Experimental results

- ErAg2In (Fm-3m, L2_1 (Heusler), for Er): effective paramagnetic moment (lab-measured) 9.47 μB